Values from experiment

composition, source, heat of fusion [kJ/mol]
Cl2 (solid), lab-measured, 6.4
"NH3 (solid, at normal melting point)", lab-measured, 5.7
H2SeO4(H2O), lab-measured, 20
Pb, lab-measured, 5.1
NaBF4 (monoclinic), lab-measured, 14
"TiO2 (P42/mnm, rutile)", lab-measured, 65
MgI2, lab-measured, 29
RbI (cubic), lab-measured, 22
MgGa2, lab-measured, 24
CdTe, lab-measured, 50
"Ni (Fm-3m, fcc)", lab-measured, 17
KBO2, lab-measured, 31
SrF2, lab-measured, 30
Tb, lab-measured, 11
LiOH, lab-measured, 20
In (body-centred tetragonal), lab-measured, 3.3